| formula | hyperfine field [kOe], measured |
|---|---|
| Fe3O4 (magnetite, tetrahedral A site, natural near-stoichiometric magnetite in ore, for Fe) | 488 |